## Kr (solid, limit as T approaches 0 K)
Measured results
Debye temperature: 72 K

## K (mostly from very low temperature heat capacity, calorimetric)
Measured results
Debye temperature: 91 K

## Si (Fd-3m, diamond structure, approximate value)
Measured results
Debye temperature: 640 K

## Ge (calorimetric, 200 K)
Measured results
Debye temperature: 370 K

## InAs (bulk value)
Measured results
Debye temperature: 249 K

## Ni50Mn37In2.6Sn10.4 (martensite, calorimetric)
Measured results
Debye temperature: 310 K

## Se
Measured results
Debye temperature: 152 K

## Rh
Measured results
Debye temperature: 350 K

## Tl (fitted where Cv is about half the Dulong-Petit value, calorimetric)
Measured results
Debye temperature: 96 K

## Be (approximate value)
Measured results
Debye temperature: 920 K

## LaB6 (from resistivity below 300 K, all phonon modes considered, resistivity)
Measured results
Debye temperature: 468 K

## Sc (P63/mmc, α, hcp, at 0 K)
Measured results
Debye temperature: 345.3 K

## EuPd2Si2 (amorphous, film, Mössbauer derived)
Measured results
Debye temperature: 175 K

## Pt (from heat capacity near T = half theta, calorimetric)
Measured results
Debye temperature: 225 K

## Cl2 (solid, from data near half the Debye temperature, calorimetric)
Measured results
Debye temperature: 115 K

## SnS (effective lattice temperature seen by Sn, high-temperature region)
Measured results
Debye temperature: 190 K

## KI (chosen to fit specific heat at 100-300 K, calorimetric, 100 to 300 K)
Measured results
Debye temperature: 175 K

## GaP (F-43m, zincblende)
Measured results
Debye temperature: 468 K

## Ba8Ga16Sn30 (I-43m, type-VIII clathrate, calorimetric)
Measured results
Debye temperature: 200 K

## NaCl (fit at T near theta/2, calorimetric)
Measured results
Debye temperature: 280 K

## KF (Fm-3m)
Measured results
Debye temperature: 336 K

## LiF (from heat capacity at T near half theta, calorimetric)
Measured results
Debye temperature: 680 K

## MgCu2 (Fd-3m, C15, elastic)
Measured results
Debye temperature: 336 K

## Cd85Yb15 (icosahedral quasicrystal (Tsai-type), calorimetric)
Measured results
Debye temperature: 138 K

## Nb3Ge (crystalline, low-temperature limit, calorimetric)
Measured results
Debye temperature: 302 K

## Ba (Debye fit near T = 0.3 theta, calorimetric)
Measured results
Debye temperature: 110 K

## Fe (Im-3m, bcc, calorimetric, 298 K)
Measured results
Debye temperature: 373 K

## NaCl (from room-temperature elastic constants, elastic, 298 K)
Measured results
Debye temperature: 303 K

## V3Sn (Pm-3n, A15)
Measured results
Debye temperature: 347 K

## RbBr (at T about half the Debye temperature, calorimetric)
Measured results
Debye temperature: 130 K

## Cd
Measured results
Debye temperature: 210 K

## Au (Debye curve fitted where Cm = half of 3R, calorimetric)
Measured results
Debye temperature: 170 K